Reported measurements

## Fe (at 10000 nm)
Experimental results
extinction coefficient: 30

## Ge (at 488 nm)
Experimental results
extinction coefficient: 2.33

## Al (at 103.3 nm)
Experimental results
extinction coefficient: 0.7907

## TiN0.8C0.2 (at 650 nm)
Experimental results
extinction coefficient: 2.52

## Zr (film, at 633 nm, sputtered 300 nm film)
Experimental results
extinction coefficient: 3.31

## BaTiO3 (film, at 400 nm, tetragonal perovskite, Zn-doped, Zn:Ti 6 mol%, sol-gel on Si, 298 K)
Experimental results
extinction coefficient: 0.0135

## Cu (at 600 nm)
Experimental results
extinction coefficient: 3.3464

## GaAs (film, at 400 nm)
Experimental results
extinction coefficient: 2.36

## Al (at 633 nm)
Experimental results
extinction coefficient: 7

## Al (film, at 950 nm, evaporated mirror coating)
Experimental results
extinction coefficient: 8.5

## Ni2Si (film, at 1549.8 nm, polycrystalline film)
Experimental results
extinction coefficient: 3.872

## Si (amorphous, film, at 632.8 nm)
Experimental results
extinction coefficient: 0.192

## Ag (at 20.66 nm, 298 K)
Experimental results
extinction coefficient: 0.221

## InSb (at 500 nm)
Experimental results
extinction coefficient: 2.17

## Ni (at 420 nm)
Experimental results
extinction coefficient: 2.53

## VO2 (at 1550 nm, semiconducting (insulating) phase)
Experimental results
extinction coefficient: 0.3

## Pt (at 2000 nm)
Experimental results
extinction coefficient: 6.71

## CsK2Sb (at 532 nm)
Experimental results
extinction coefficient: 0.992

## K (at 10150 nm, bulk, measured behind KBr)
Experimental results
extinction coefficient: 28.2

## SiC (at 2000 nm, in the basal plane)
Experimental results
extinction coefficient: 0.0004

## Ge (Fd-3m, at 206.6 nm, diamond)
Experimental results
extinction coefficient: 2.774

## Cr (at 1100 nm, polished bulk metal)
Experimental results
extinction coefficient: 4.51

## Mo (at 13.5 nm)
Experimental results
extinction coefficient: 0.006

## Si3N4 (amorphous, at 60 nm)
Experimental results
extinction coefficient: 0.647